Values from experiment

[lab-measured] BeAl2O4 (at 589 nm, chrysoberyl, Czochralski-grown synthetic alexandrite, least principal value): refractive index = 1.74
[lab-measured] CaZn2Si2O7(H2O) (Ama2, at 589 nm, junitoite, greatest principal value): refractive index = 1.672
[lab-measured] AlP (F-43m, at 500 nm, zincblende): refractive index = 3
[lab-measured] KGa(SO4)2(H2O)12 (at 718 nm, alum, relative to air, 292 to 298 K): refractive index = 1.4612
[lab-measured] CaSO4 (soluble anhydrite): refractive index = 1.505
[lab-measured] K2UO2(SO4)2(H2O)2 (at 580 nm, greatest principal value, 298 K): refractive index = 1.5705
[lab-measured] Pb0.91La0.09(Zr0.65Ti0.35)0.9775O3 (film, at 632.8 nm, epitaxial sputtered film, nominal composition): refractive index = 2.49
[lab-measured] As2O3 (at 589 nm, claudetite, along a): refractive index = 2.01